Reported measurements

Measurements on SmOI (P4/nmm, PbFCl type) yield a unit cell of c = 9.176 Å.
By experiment, one obtains for TiFe2 (P63/mmc, MgZn2 type) a unit cell of a = 4.779 Å, c = 7.761 Å.
By experiment, one obtains for MgH2 (P42/mnm, α, rutile type) a unit cell of a = 4.503 Å, c = 3.012 Å.
Measurements on NaBiS2 (LiFeO2 structure) yield a unit cell of a = 5.775 Å.
Measurements on Na6Al32O51 (β″-alumina) yield a unit cell of a = 5.59 Å.
Measurements on PdAsSe (Pa-3, kalungaite, natural mineral) yield a unit cell of a = 6.089 Å.
Measurements on Na (4.2 K) yield a unit cell of a = 4.225 Å.
By experiment, one obtains for Sc7Cl12N (R-3) a unit cell of a = 12.99 Å, c = 8.835 Å.
Measurements on PbBi2Nb2O9 yield a unit cell of a = 5.492 Å, b = 5.503 Å, c = 25.53 Å.
Measurements on Tm2Co7B3 (P6/mmm, 298 K) yield a unit cell of c = 12.85 Å.
By experiment, one obtains for Al4.76Si1.24O9.62 (mullite) a unit cell of a = 7.584 Å, b = 7.693 Å, c = 2.89 Å.
By experiment, one obtains for MgSnF6 (R-3, LiSbF6 type) a unit cell of a = 5.31 Å, c = 13.58 Å.